Reported measurements

composition	standard entropy (measured) [J/(mol K)]
Hf (hexagonal, 298 K)	44
As2S3 (orpiment, 298.15 K)	164
Ag2CO3 (298 K)	167
BeSO4 (α, tetragonal, 298 K)	78
WOCl4 (298 K)	173
WO3 (298 K)	76
Na2O2 (hexagonal, 298 K)	95
K2CO3 (monoclinic, 298 K)	156
FeSO4(H2O)7 (298 K)	409
Na3AlF6 (298 K)	238
CuBr (298 K)	96
BaCl2 (298 K)	124
SiO2 (coesite, 298 K)	40
Ni2P (298 K)	77
NaAlSi3O8 (high albite, 298 K)	226
Se (hexagonal)	42
Cu (298 K)	33
Al2Si2O5(OH)4 (halloysite, 298.15 K)	203
NiTi2 (298 K)	84
K2SiF6 (298 K)	226
PuF6 (298 K)	222
VOCl2 (298 K)	130
TaC (cubic, 298 K)	42
LiF (298 K)	36
MnS2 (hauerite, 298 K)	100
Li2S (Fm-3m, C1, 298.15 K)	63
Ga2Se3 (cubic)	179
NaOH(H2O) (298 K)	100
Ag2CrO4 (298 K)	216
MgO (coarse-grained, 298.15 K)	27
H3BO3	89
RbN3 (tetragonal, 298 K)	120